Laboratory data

Experiments find that B4C (theoretical (crystal) density) has a density of 2520 kg/m³.
Experiment gives Cu (polycrystal, oxygen-free, annealed, 298 K) a density of 8950 kg/m³.
Experiments find that Fe (293 K) has a density of 7861 kg/m³.
Experiments find that SiO2 (quartz, 300 K) has a density of 2640 kg/m³.
Experiment gives Mo (at STP) a density of 10200 kg/m³.
Experiments find that PbCrO4 (288 K) has a density of 6120 kg/m³.
Experiments find that Bi4Ti3O12 (Fmm2) has a density of 7850 kg/m³.
Experiments find that S (Fddd, α, orthorhombic, A16, 273 K) has a density of 2047.7 kg/m³.
Experiments find that B4C (rhombohedral) has a density of 2510 kg/m³.
Experiment gives Bi2O3 (monoclinic) a density of 9200 kg/m³.
Experiment gives Be (polycrystal, extruded) a density of 1850 kg/m³.
Experiments find that CeO2 (296 K) has a density of 7132 kg/m³.
Experiments find that K has a density of 869.17 kg/m³.
Experiments find that TiO2 (I41/amd, anatase, theoretical (X-ray) density) has a density of 3895 kg/m³.
Experiment gives HfSi2 (orthorhombic) a density of 8030 kg/m³.
Experiment gives ZnO a density of 5665 kg/m³.